formula & method & thermal conductivity [W/(cm K)] \\
\hline
Ga0.82In0.18Sb (polycrystal, n- or p-type, Te or Zn doped, 300 K) & experiment & 0.09 \\
CuTlSe2 (I-42d, chalcopyrite) & experiment & 0.028 \\
B6P (R-3m, 295 K) & experiment & 0.5 \\
Cr23C6 (298 to 898 K) & experiment & 0.183 \\
Cr (highly purified specimen, 1000 K) & experiment & 0.654 \\
SiC (electrically insulating substrate) & experiment & 3.3 \\
Mg0.65Ni0.35O (ceramic, solid solution, corrected to zero porosity, 389.2 K) & experiment & 0.0418 \\
Al2O3 (R-3c, corundum, along 60 degrees to c, 1508.2 K) & experiment & 0.0849 \\
SiC (P63mc, 4H, semi-insulating, along c, 298 K) & experiment & 3.3 \\
GaP (298 K) & experiment & 0.77 \\
Y3Al5O12 (Nd-doped, 1.4e20 cm-3, 197 K) & experiment & 0.216 \\
Pt (purity at least 99.9%, 1400 K) & experiment & 0.807 \\
W (99.99+% pure, recommended value, 80 K) & experiment & 2.56 \\
Cu (commercial-purity copper C11000) & experiment & 3.94 \\
SiC (highly doped) & experiment & 2.5 \\
AgBr (cast rod, 413.2 K) & experiment & 0.00711 \\
In0.53Ga0.47As (approximate value) & experiment & 0.05 \\
Cr (at least 99.9% pure, 10 K) & experiment & 3.85 \\
Si (p-type, 1.0e13 cm-3 B, peak value, 22 K) & experiment & 48 \\
Al2O3 (R-3c, α (corundum, sapphire), 298 K) & experiment & 0.43 \\
C (diamond, 600 K) & experiment & 9.6 \\
InP (F-43m, zincblende, lattice part, 300 K) & experiment & 0.9 \\
GaN (500 K) & experiment & 1 \\
Ca0.19Ba0.81TiO3 (sample density 5.28 g/cm3, 353.2 K) & experiment & 0.0325 \\